{"formula": "Mo (2500 K)", "source": "measured", "thermal conductivity [W/(cm K)]": 0.93}
{"formula": "NiTi", "source": "measured", "thermal conductivity [W/(cm K)]": 0.18}
{"formula": "Ge (Fd-3m, diamond, high purity, 298 K)", "source": "measured", "thermal conductivity [W/(cm K)]": 0.59}
{"formula": "AgSbTe2 (lattice part, 298 K)", "source": "measured", "thermal conductivity [W/(cm K)]": 0.006}